By experiment, one obtains for Sn (β (tetragonal)) a thermal conductivity of 0.63 W/(cm K).